{"formula": "Si (along [111], 293 K)", "source": "experimental", "transverse speed of sound [km/s]": 5.1}
{"formula": "MgO (particle motion along [001], along [110], 296 K)", "source": "experimental", "transverse speed of sound [km/s]": 6.6}